Experimental results

- Au (fcc, 273 to 373 K): linear thermal expansion coefficient (experimental) 14.1 10⁻⁶/K